Consider Ba₂SnS₅, which has a band gap of approximately 2.38 eV. The accepted value for the band gap of barium metatantalate is 4.1 eV.